Reported measurements

Measurements on ThO2 yield a Debye temperature of 560 K.